## CuSiF6(H2O)6
Measured results
density: 2.207 g/cm³

## TiO2 (Pbca, brookite, X-ray density)
Measured results
density: 4.119 g/cm³

## CuO (tenorite)
Measured results
density: 6.48 g/cm³

## As (crystalline form)
Measured results
density: 5.73 g/cm³

## PbF2 (Fm-3m, fluorite, 291 K)
Measured results
density: 7.763 g/cm³

## CdS (P63mc, greenockite, 298 K)
Measured results
density: 4.824 g/cm³

## LaSr3Co1.5Fe1.5O9.582 (I4/mmm, powder, Ruddlesden-Popper n=3, from lattice constants, pO2 = 0.1 atm, 967 K)
Measured results
density: 5.568 g/cm³

## FeSO4(H2O)5 (siderotil)
Measured results
density: 2.15 g/cm³

## Cu2HgI4 (cubic (dark brown))
Measured results
density: 6.102 g/cm³

## Ti (α, hcp, 293 K)
Measured results
density: 4.5 g/cm³

## EuTe (Fm-3m)
Measured results
density: 6.461 g/cm³

## NaBe(OH)Si3O7 (epididymite, given as specific gravity)
Measured results
density: 2.55 g/cm³

## SiO2 (amorphous, silica glass, 823 K)
Measured results
density: 2.199 g/cm³

## Na2GeS2(OH)2(H2O)5 (orthorhombic)
Measured results
density: 1.95 g/cm³

## NaF (Fm-3m, halite type, X-ray density)
Measured results
density: 2.799 g/cm³

## Ca6Al2(SO4)3(OH)12(H2O)24 (P63, ettringite)
Measured results
density: 1.77 g/cm³

## FeAl (Pm-3m, B2)
Measured results
density: 5.6 g/cm³

## Ge (Fd-3m, diamond cubic, 293 K)
Measured results
density: 5.31 g/cm³

## CsCdHoTe3 (orthorhombic, calculated from X-ray cell)
Measured results
density: 5.977 g/cm³

## Gd3Ga5O12 (Ia-3d, garnet)
Measured results
density: 7.02 g/cm³

## LaCo5P3 (Cmcm, X-ray density)
Measured results
density: 7.22 g/cm³

## MgSrB2O5 (P21/c, calculated from X-ray cell)
Measured results
density: 3.499 g/cm³

## Ca3Si2O7(H2O)3 (afwillite)
Measured results
density: 2.63 g/cm³

## CrPO4(H2O)6 (C2/c, monoclinic)
Measured results
density: 2.121 g/cm³